Tb6FeSb2 (powder, Fe2P type) | experimental | unit cell a = 8.193 Å, c = 4.175 Å